Laboratory data

Cu (Fm-3m, fcc, for Cu) | experimental | activation energy of diffusion 2.0425 eV
Ge (for B, 873 to 1173 K) | experimental | activation energy of diffusion 4.55 eV
Zn (P63/mmc, hcp, for Zn, in the basal plane, 562 to 691 K) | experimental | activation energy of diffusion 1 eV
Si0.93Ge0.07 (for P, 1098 to 1173 K) | experimental | activation energy of diffusion 3.24 eV